Measurements on TaB2 (hexagonal) yield a unit cell of c = 3.227 Å.
Measurements on MnTe2 (cubic) yield a unit cell of a = 6.95 Å.